{"formula": "U(SO4)2 (298.15 K)", "source": "lab-measured", "formation enthalpy [kJ/mol]": -2310}
{"formula": "UO2TeO3 (298 K)", "source": "lab-measured", "formation enthalpy [kJ/mol]": -1610}
{"formula": "CdS (298 K)", "source": "lab-measured", "formation enthalpy [kJ/mol]": -162}
{"formula": "MgSO3(H2O)6 (298 K)", "source": "lab-measured", "formation enthalpy [kJ/mol]": -2820}
{"formula": "TlCl (cubic, 298 K)", "source": "lab-measured", "formation enthalpy [kJ/mol]": -204}
{"formula": "FeBr2(NH3)6 (298 K)", "source": "lab-measured", "formation enthalpy [kJ/mol]": -916}
{"formula": "CaMg2 (Laves phase, 298 K)", "source": "lab-measured", "formation enthalpy [kJ/mol]": -39}
{"formula": "SrH2", "source": "lab-measured", "formation enthalpy [kJ/mol]": -177}
{"formula": "B2O3 (amorphous, 298 K)", "source": "lab-measured", "formation enthalpy [kJ/mol]": -1250}
{"formula": "KClO4 (298 K)", "source": "lab-measured", "formation enthalpy [kJ/mol]": -433}
{"formula": "CuFeS2 (chalcopyrite, 298 K)", "source": "lab-measured", "formation enthalpy [kJ/mol]": -195}
{"formula": "CdCO3 (rhombohedral, 298 K)", "source": "lab-measured", "formation enthalpy [kJ/mol]": -751}
{"formula": "Na2Al2Si2O8 (298 K)", "source": "lab-measured", "formation enthalpy [kJ/mol]": -4160}
{"formula": "ZnS (P63mc, wurtzite, 298 K)", "source": "lab-measured", "formation enthalpy [kJ/mol]": -192}
{"formula": "HfO2 (monoclinic)", "source": "lab-measured", "formation enthalpy [kJ/mol]": -1140}
{"formula": "ErI3 (298 K)", "source": "lab-measured", "formation enthalpy [kJ/mol]": -587}